When CaO (Fm-3m, lime, 298 K) is measured, the elastic constant C12 is 57.7 GPa.

When Ce (Fm-3m, γ (fcc)) is measured, the elastic constant C12 is 14.3 GPa.

When Al2O3 (R-3c, sapphire) is measured, the elastic constant C12 is 162.6 GPa.

When Si (300 K) is measured, the elastic constant C12 is 63.94 GPa.

When Fe3O4 (magnetite, spinel, 298 K) is measured, the elastic constant C12 is 104 GPa.

Researchers measured GaSb (F-43m, zinc blende, 300 K) and found that its elastic constant C12 is 40.27 GPa.

Researchers measured ZnO (P63mc, zincite, 298 K) and found that its elastic constant C12 is 121.1 GPa.

When ZnS (F-43m, zincblende) is measured, the elastic constant C12 is 66.6 GPa.

When Cu (298 K) is measured, the elastic constant C12 is 121.1 GPa.

Researchers measured LiCl (Fm-3m, NaCl type, adiabatic, 299 K) and found that its elastic constant C12 is 22.23 GPa.

Researchers measured FeS2 (pyrite, 298 K) and found that its elastic constant C12 is 31 GPa.

Researchers measured LiNbO3 (R3c) and found that its elastic constant C12 is 57.3 GPa.

When Cr2O3 (eskolaite, 298 K) is measured, the elastic constant C12 is 148 GPa.

Researchers measured KCl (Fm-3m, NaCl structure, adiabatic, 298 K) and found that its elastic constant C12 is 6.9 GPa.

When V (adiabatic, 0 K) is measured, the elastic constant C12 is 119.4 GPa.

Researchers measured Mo (Im-3m, bcc, 298 K) and found that its elastic constant C12 is 161.8 GPa.